Values from experiment

compound, source, melting point [°C]
Ir0.1Pt0.9 (solidus), measured, 1780